Measured properties

composition, source, cohesive energy [eV per atom]
Sb2O3, experimental, 4.14
Na (bcc), experimental, 1.13